Laboratory data

Q: What core-level binding energy has been measured for Ti (2p3/2, C 1s reference 284.8 eV, for Ti)?
A: 454 eV.

Q: What core-level binding energy has been measured for LaH2.2 (3d5/2, for La)?
A: 837.1 eV.

Task: give the experimental result for Ag (4p3/2, for Ag).
Answer: core-level binding energy 56 eV

Q: What core-level binding energy has been measured for LiCl (3s, for Cl)?
A: 16.6 eV.

Task: give the experimental result for LaCrO3 (3d5/2 main line, relative to vacuum, for La).
Answer: core-level binding energy 841.5 eV

Q: What core-level binding energy has been measured for Ga2O3 (film, 3d, referenced to C 1s at 284.8 eV, for Ga)?
A: 20.3 eV.

Task: give the experimental result for Cu2O (2p3/2, literature average, for Cu).
Answer: core-level binding energy 932.4 eV

Q: What core-level binding energy has been measured for HB (hydrogen boride sheets, 1s, exfoliated sheets without long-range order, for B)?
A: 187.4 eV.

Q: What core-level binding energy has been measured for Er (4d3/2, for Er)?
A: 172 eV.

Q: What core-level binding energy has been measured for Si (film, free Si component in PCVD Ti-Si-N composite film, for Si)?
A: 99.28 eV.

Q: What core-level binding energy has been measured for ZnTe (3d5/2, for Te)?
A: 573.3 eV.

Task: give the experimental result for Yb2Ti2O7 (4d5/2, for Yb).
Answer: core-level binding energy 186.4 eV